Values from experiment

Experiment gives SnF4 (two shorter trans Sn-F bonds, for Sn-F) a bond length of 1.88 Å. Experiments find that N2O4 (monoclinic, for N-N) has a bond length of 1.75 Å. Experiment gives XeN(SO2F)2Sb3F16 (P21/c, for Xe-N) a bond length of 2.02 Å. Experiments find that Ag3CuS2 (I41/amd, jalpaite, for Cu-S, 298 K) has a bond length of 2.1822 Å. Experiment gives Fe7Se8 (NiAs-related hexagonal, for Fe-Fe, along c) a bond length of 2.94 Å. Experiment gives LiIO3 (for I-O) a bond length of 1.817 Å. Experiments find that ZnO (P63mc, zincite, mean over the four bonds of the site, for Zn-O) has a bond length of 1.974 Å. Experiment gives FeSO4(H2O)7 (shortest metal-oxygen distance in octahedron, for Fe-O) a bond length of 2.068 Å. Experiments find that La2NiO4 (in-plane Ni-O bond, for Ni-O) has a bond length of 1.93 Å. Experiments find that ZrSiO4 (I41/amd, zircon, for Zr-O) has a bond length of 2.15 Å. Experiment gives TlMnF4 (short axial bond, for Mn-F) a bond length of 1.78 Å. Experiment gives AgBr (Fm-3m, NaCl type, for Ag-Br) a bond length of 2.87 Å.